- MgAl2O4 (Fd-3m, spinel, specific gravity, pure end member): density (lab-measured) 3.55 g/cm³
- La0.5Ca0.5MnO3 (powder, orthorhombic perovskite): density (lab-measured) 5.69 g/cm³